Experimental results

[measured] LiNbO3 (along a): longitudinal speed of sound = 6.57 km/s
[measured] CsBr (along [100], 293 K): longitudinal speed of sound = 2.64 km/s
[measured] LiNbO3 (acoustic velocity for backward Brillouin scattering): longitudinal speed of sound = 6.57 km/s
[measured] CaMgSi2O6 (diopside, along [011]): longitudinal speed of sound = 7.82 km/s
[measured] BaMnF4 (orthorhombic, along a, 298 K): longitudinal speed of sound = 3.9 km/s
[measured] MgO (293 K): longitudinal speed of sound = 9.32 km/s
[measured] Cu3AsSe4 (298 K): longitudinal speed of sound = 3.5 km/s
[measured] BaSO4 (barite, isotropic polycrystalline average): longitudinal speed of sound = 4.29 km/s
[measured] Ag: longitudinal speed of sound = 3.8 km/s
[measured] SrCl2 (Fm-3m, fluorite, Hill average from single-crystal constants, 300 K): longitudinal speed of sound = 4.307 km/s
[measured] Y3Ga5O12 (garnet, along [100], 298 K): longitudinal speed of sound = 7.08 km/s
[measured] MgSiO3 (perovskite, 300 K): longitudinal speed of sound = 10.7 km/s